Experimental results

## La0.91Sr0.09F2.91 (film, DC conductivity, from ln(sigma T) vs 1/T, for F, 300 to 570 K)
Experimental results
activation energy of ionic conduction: 529 meV

## Li4C60 (polymerized fulleride, uncorrelated hopping, for Li)
Experimental results
activation energy of ionic conduction: 200 meV